Experimental results

MnCo2O4 | measured | Curie-Weiss temperature -380 K
NpOs2 (Fd-3m) | measured | Curie-Weiss temperature -110 K
PrCo2Ge2 | measured | Curie-Weiss temperature -9 K
CoCl2 (hexagonal layer) | measured | Curie-Weiss temperature 38.1 K
Co (Fm-3m, fcc, from high-temperature Curie-Weiss fit) | measured | Curie-Weiss temperature 1400 K
Mn0.001Cu0.999 (approximate, spin-glass alloy) | measured | Curie-Weiss temperature -2 K
NiS2 (pyrite) | measured | Curie-Weiss temperature -1500 K
Na2MnF5 (Curie-Weiss fit, high-temperature region) | measured | Curie-Weiss temperature -91 K
CsMg0.99Co0.01Cl3 (fit above 160 K, along c) | measured | Curie-Weiss temperature -32 K
Na2MnFeF7 | measured | Curie-Weiss temperature -134 K
Cs2ReCl6 | measured | Curie-Weiss temperature -45 K
GdNiAl | measured | Curie-Weiss temperature 61.7 K
VCl2 (P-3m1, CdI2 type, from high-temperature susceptibility) | measured | Curie-Weiss temperature -437 K
Gd2(SO4)3 (Curie-Weiss fit 293 to 673 K, uncertainty 0.5 K) | measured | Curie-Weiss temperature 0.6 K
Cs2NaNdCl6 (fit 2.4-15 K) | measured | Curie-Weiss temperature 0.76 K
ZnFe2O4 (spinel) | measured | Curie-Weiss temperature 120 K
NdCo4P8Ge4 (Im-3, filled skutterudite) | measured | Curie-Weiss temperature 0.38 K
CsO2 (II) | measured | Curie-Weiss temperature -7 K
DyMn12 (I4/mmm, ThMn12 type, from data above the Neel temperature) | measured | Curie-Weiss temperature -11 K
CoSO4 (β) | measured | Curie-Weiss temperature -52 K
TmCu2Ge2 | measured | Curie-Weiss temperature -2 K
Nd3Ga5SiO14 (P321, langasite, Curie-Weiss fit 50-300 K) | measured | Curie-Weiss temperature -52 K
CrSb (P63/mmc, NiAs type, approximate) | measured | Curie-Weiss temperature -1000 K
HoFe6Ge6 | measured | Curie-Weiss temperature 45 K
UNi2Si2 (I4/mmm, ThCr2Si2 type, in the basal plane) | measured | Curie-Weiss temperature -530 K
HoTiO3 (along a) | measured | Curie-Weiss temperature -44.1 K
Ge0.99Mn0.01Te | measured | Curie-Weiss temperature 3.3 K
Ho0.75Pr0.25Al2 | measured | Curie-Weiss temperature 24 K
CuSO4(H2O)5 (paramagnetic Cu sublattice at (1/2,1/2,0) only) | measured | Curie-Weiss temperature 0.02 K
NaVF3 (distorted perovskite) | measured | Curie-Weiss temperature -59 K
U2Ga3 (orthorhombic, fit below 250 K) | measured | Curie-Weiss temperature 19 K
FeO (NaCl type) | measured | Curie-Weiss temperature -570 K